formula	unit cell (measured)
Re (hexagonal close-packed)	a = 2.758 Å, c = 4.454 Å
Fe3N (hexagonal)	c = 4.371 Å
Sr2RuO4 (I4/mmm, K2NiF4 type)	a = 3.873 Å, c = 12.745 Å
(LaF3)0.95(SrF2)0.05 (ceramic, tysonite)	a = 7.188 Å, c = 7.382 Å
NaK2AlP2 (orthorhombic)	a = 14.519 Å, b = 6.608 Å, c = 6.286 Å
Pb5(AsO4)3Cl (mimetite)	a = 10.26 Å, c = 7.44 Å
Bi5Ti0.5W0.5Nb2O15 (I4/mmm, Aurivillius m=1.5, tetragonal)	a = 3.853 Å, c = 21.02 Å
CaB6	a = 4.154 Å
BaTiO3 (tetragonal)	a = 3.99 Å, c = 4.03 Å
Nb0.651Rh0.349 (P42/mnm, σ)	a = 9.835 Å, c = 5.083 Å
Ti2Cr (orthorhombic)	a = 6.216 Å, b = 6.511 Å, c = 12.66 Å
Mg3MnNi2 (Fd-3m, powder, Ti2Ni type)	a = 11.56 Å
BaNb8O14 (II, Pcab setting)	a = 23.71 Å, b = 10.36 Å, c = 9.422 Å
Cs2TeCl6 (Fm-3m, K2PtCl6 type (J1_1))	a = 10.47 Å
Cu6As4S9 (sinnerite)	a = 9.064 Å, b = 9.83 Å, c = 9.078 Å
(SmS)1.19TaS2 (SmS (Q) subcell of misfit layer compound)	a = 5.562 Å, b = 5.648 Å, c = 22.56 Å